Experimental results

As measured, Al2O3 (α, Y-doped, lattice diffusion, for O) is found to have a diffusion prefactor D0 of 67 cm²/s.
Pb0.5Tl0.5 (for Tl, 480 to 598 K) was studied experimentally, and its diffusion prefactor D0 equals 0.091 cm²/s.